[lab-measured] LiAl11O17 (P63/mmc, β-alumina, for Li, in the basal plane, 473 to 673 K): activation energy of diffusion = 8.71 kcal/mol